composition, source, activation energy of diffusion [eV]
"Si (intrinsic diffusion, for P)", measured, 3.5
"PbSe (near congruently subliming composition, for Se, 923 to 1123 K)", measured, 1.2
"Al2O3 (constant oxygen pressure, for Al)", measured, 5
"KCl (vacancy-pair contribution only, for Cl)", measured, 2.5